Experimental results

compound, source, unit cell
"AlN (hexagonal, 291 K)", measured, "a = 3.111 Å, c = 4.98 Å"
Sr2UO5, measured, "a = 8.112 Å, b = 5.656 Å, c = 11.92 Å"
FePO4(H2O)2 (strengite), measured, "a = 10.07 Å, b = 9.82 Å, c = 8.67 Å"
BaCo2(PO4)2 (R-3), measured, "a = 4.855 Å, c = 23.216 Å"